Values from experiment

When Ca3MgSi2O8 (merwinite, incongruent) is measured, the melting point is 1590 °C.
When Cs3PrF6 is measured, the melting point is 864 °C.